Reported measurements

When SiC (P63mc, 6H, donor, for N, 100 to 1000 K) is measured, the defect level below the conduction band is 0.08 eV.

When Si (for Au) is measured, the defect level below the conduction band is 0.53 eV.

Researchers measured Si (donor, off-center substitutional, for N) and found that its defect level below the conduction band is 0.19 eV.

When GaP (F-43m, zincblende, isoelectronic trap, for Mg-O pair) is measured, the defect level below the conduction band is 0.15 eV.

Researchers measured AlN (film, triply charged (3+) state, Mg-doped, Coulomb term neglected, for N vacancy, 10 K) and found that its defect level below the conduction band is 0.88 eV.

When C (Fd-3m, diamond, donor, activation energy, for P) is measured, the defect level below the conduction band is 0.59 eV.

When Si (for S) is measured, the defect level below the conduction band is 0.59 eV.

Researchers measured SnO2 (P42/mnm, rutile, donor, for O vacancy) and found that its defect level below the conduction band is 0.15 eV.

When GaAs (F-43m, zincblende, donor, for Se) is measured, the defect level below the conduction band is 0.00587 eV.

When GaN (donor, activation energy, for Si) is measured, the defect level below the conduction band is 0.02 eV.

When GaP (isoelectronic electron trap, nearest-neighbour Zn on Ga and O on P sites, for Zn-O complex) is measured, the defect level below the conduction band is 0.3 eV.

When Si (donor 0/+, interstitial, for Cr) is measured, the defect level below the conduction band is 0.22 eV.

When Si (acceptor (-/0), interstitial Ti; also assigned to substitutional Ti, for Ti) is measured, the defect level below the conduction band is 0.09 eV.

When Si (n-type, P-doped Czochralski, after rapid thermal processing, for Co-B complex) is measured, the defect level below the conduction band is 0.48 eV.

Researchers measured Si (n-type As-doped, electron-irradiated at 23 K, tentative assignment, for vacancy-arsenic pair) and found that its defect level below the conduction band is 0.48 eV.

When Si (donor, 0/+, interstitial, for Cr) is measured, the defect level below the conduction band is 0.22 eV.